composition & method & refractive index \\
\hline
CaCO3 (Pnma, at 587.57 nm, aragonite, least principal value, 593 K) & experiment & 1.5263 \\
YVO4 (along c) & experiment & 2.226 \\
TiO2 (P42/mnm, at 589 nm, rutile) & experiment & 2.75 \\
SiO2 (amorphous, at 3000 nm, fused quartz) & experiment & 1.42 \\
ZnSO4(H2O)7 (P212121, at 589 nm, goslarite, artificial crystals, greatest principal value) & experiment & 1.4844 \\
Pb(UO2)2(PO4)2(H2O)2 (at 589 nm, przhevalskite, greatest principal value) & experiment & 1.752 \\
MgSiO3 (at 589 nm, orthopyroxene (enstatite), middle principal value) & experiment & 1.653 \\
MnO(OH) (at 671 nm, manganite, lithium light, middle principal value) & experiment & 2.25 \\
Ca3Al2O6(CaCO3)(H2O)11 (at 589 nm, calcium aluminate monocarbonate hydrate, hexagonal, in the basal plane) & experiment & 1.554 \\
KAlSi2O6 (at 589 nm, leucite, isometric, 1023 K) & experiment & 1.495 \\
LiNbO3 (at 3391.3 nm, congruently melting composition, along c, 293 K) & experiment & 2.0822 \\
Ba(UO2)2(PO4)2(H2O)8 (P42/n, at 589 nm, meta-uranocircite I, in the basal plane) & experiment & 1.626 \\